## Pt (atomisation enthalpy at 298 K, 298 K)
Lab-measured results
cohesive energy: 565.3 kJ/mol

## Pt (atomization enthalpy at 25 C, 298 K)
Lab-measured results
cohesive energy: 565.7 kJ/mol

## Hf (P63/mmc, α, A3 (hcp), enthalpy of sublimation at 298 K, 298 K)
Lab-measured results
cohesive energy: 619.2 kJ/mol

## Ac (enthalpy of atomisation at 298 K, not 0 K, 298 K)
Lab-measured results
cohesive energy: 406 kJ/mol

## Mg (enthalpy of sublimation)
Lab-measured results
cohesive energy: 147 kJ/mol

## In (enthalpy of atomisation of the solid metal)
Lab-measured results
cohesive energy: 244 kJ/mol

## P (white, atomization enthalpy at 298 K, 298 K)
Lab-measured results
cohesive energy: 316.3 kJ/mol

## Na2CO3 (enthalpy of atomisation at 298 K, 298 K)
Lab-measured results
cohesive energy: 2809.5 kJ/mol

## Sr (standard enthalpy of atomisation at 298.15 K, 298 K)
Lab-measured results
cohesive energy: 161.2 kJ/mol

## Ge (atomisation enthalpy at 298 K, from standard state, 298 K)
Lab-measured results
cohesive energy: 377 kJ/mol

## Zr (enthalpy of atomisation at 298 K, not 0 K, 298 K)
Lab-measured results
cohesive energy: 608.8 kJ/mol

## Au (standard enthalpy of atomisation, 298 K)
Lab-measured results
cohesive energy: 368 kJ/mol

## Cu2O (standard enthalpy of atomisation at 298 K, 298 K)
Lab-measured results
cohesive energy: 1094.4 kJ/mol

## Ta (atomization enthalpy at 25 C, 298 K)
Lab-measured results
cohesive energy: 782 kJ/mol

## Sn (heat of atomization from standard state)
Lab-measured results
cohesive energy: 302 kJ/mol

## W (atomisation enthalpy at 298 K, 298 K)
Lab-measured results
cohesive energy: 849.4 kJ/mol